Researchers measured Al (2s, for Al) and found that its core-level binding energy is 117.8 eV.
Researchers measured Ge (3d5/2, for Ge, 298 K) and found that its core-level binding energy is 30 eV.
Researchers measured Ce (5s, for Ce) and found that its core-level binding energy is 37.8 eV.
Researchers measured BiOBr (powder, tetragonal, Br 3d5/2, for Br) and found that its core-level binding energy is 68 eV.
When Eu (4d, doublet not resolved, for Eu) is measured, the core-level binding energy is 134 eV.
When W (3s, for W) is measured, the core-level binding energy is 2820 eV.
When Mo (L1 (2s), for Mo) is measured, the core-level binding energy is 2865.5 eV.
When Bi (4f7/2, for Bi) is measured, the core-level binding energy is 156.6 eV.
When Ti (2p1/2, for Ti) is measured, the core-level binding energy is 460.2 eV.
When Si (2s, for Si) is measured, the core-level binding energy is 149 eV.
When GaAs (2p3/2, chemically etched surface, for As) is measured, the core-level binding energy is 1323 eV.
Researchers measured CuCr2O4 (2p3/2, for Cu) and found that its core-level binding energy is 934.6 eV.